Reported measurements

Q: What refractive index has been measured for Ba0.25Sr0.75Nb2O6 (at 532.1 nm, in the basal plane)?
A: 2.4.

Task: give the experimental result for YAlO3 (at 587.6 nm, least principal value).
Answer: refractive index 1.9

Task: give the experimental result for SnTe (rock salt, 300 K).
Answer: refractive index 6.5

Task: give the experimental result for AgInSe2 (at 2000 nm, in the basal plane).
Answer: refractive index 2.7

Q: What refractive index has been measured for CaMg0.954Ti0.046Al0.091Si1.909O6 (at 589 nm, clinopyroxene, middle principal value)?
A: 1.7.

Q: What refractive index has been measured for CaCu(AsO4)(OH) (at 589 nm, conichalcite, natural sample from Guchab, middle principal value)?
A: 1.8.

Q: What refractive index has been measured for Zn3(PO4)2(H2O)4 (at 589 nm, α-hopeite, least principal value)?
A: 1.6.

Task: give the experimental result for Si (at 75472 nm).
Answer: refractive index 3.4